Measured properties

composition, source, zone-centre LO phonon [cm⁻¹]
"GaP (approximate, 430 nm particles with bulk-like spectrum)", lab-measured, 403
"GaN (P63mc, film, wurtzite, E1, 1 um layer on sapphire, 298 K)", lab-measured, 742
"InN (P63mc, wurtzite, E1, in the basal plane)", lab-measured, 593
ZnS0.330Se0.670 (higher-frequency of two LO modes), lab-measured, 324
"Ga0.514In0.486P (film, GaP-like mode, disordered alloy, 298 K)", lab-measured, 380.1
"GaP (F-43m, zincblende)", lab-measured, 401
"GaSb (film, epitaxial film on GaAs, 80 K)", lab-measured, 238
"ZnO (A1, along c)", lab-measured, 575
CsCl, lab-measured, 164
"PbF2 (Fm-3m, fluorite, 298 K)", lab-measured, 338
"BaF2 (Fm-3m, fluorite)", lab-measured, 334
"CdS (P63mc, wurtzite, A1, approximate)", lab-measured, 305
"SiC (F-43m, β, zincblende)", lab-measured, 970
"CdTe (film, approximate, Cd-rich solar cell film)", lab-measured, 168
"GaN (film, cubic, film on GaAs)", lab-measured, 736
"In0.38Ga0.62As (F-43m, film, zincblende, GaAs-type mode, 298 K)", lab-measured, 282
InP, lab-measured, 349